## Ca2SiO4 (γ)
Lab-measured results
unit cell: a = 5.08 Å, b = 6.758 Å, c = 11.224 Å

## Mg0.648Mn0.162Fe2.190O4 (Fd-3m, ceramic, spinel, as fired, quenched in air from 900 C, oxygen content 4+gamma)
Lab-measured results
unit cell: a = 8.391 Å

## La2CuO4 (orthorhombic, 298 K)
Lab-measured results
unit cell: a = 5.354 Å, b = 5.401 Å, c = 13.153 Å

## SrZrO3 (orthorhombic perovskite)
Lab-measured results
unit cell: a = 5.792 Å, b = 5.818 Å, c = 8.189 Å

## VSe2 (P-3m1, CdI2 type)
Lab-measured results
unit cell: a = 3.348 Å, c = 6.122 Å

## LuFe2O4 (R-3m, (1,1)-type)
Lab-measured results
unit cell: c = 25.25 Å

## Zn0.96Fe0.04O (P63mc, powder, wurtzite)
Lab-measured results
unit cell: c = 5.231 Å

## Al2MgC2 (P-3m1)
Lab-measured results
unit cell: c = 5.817 Å

## ZnMnO3 (cubic)
Lab-measured results
unit cell: a = 8.35 Å

## TiCu (polycrystal, δ, tetragonal, product of heated crystalline Ti2CuH2.10)
Lab-measured results
unit cell: a = 4.43 Å, c = 2.89 Å

## U3As4 (I-43d, Th3P4 type)
Lab-measured results
unit cell: a = 8.51 Å

## Li0.92Ti0.02FePO4 (powder, olivine)
Lab-measured results
unit cell: a = 10.32 Å, b = 6.001 Å, c = 4.694 Å

## SrLi(PO3)3
Lab-measured results
unit cell: a = 7.163 Å, b = 7.36 Å, c = 6.767 Å

## TiZn2O4 (Fd-3m, inverse spinel)
Lab-measured results
unit cell: a = 8.445 Å

## Sr(NO3)2 (cubic)
Lab-measured results
unit cell: a = 7.826 Å

## Cu2.85Mg1.15(OH)6Cl2 (P-3m1, haydeeite, 100 K)
Lab-measured results
unit cell: a = 6.261 Å, c = 5.722 Å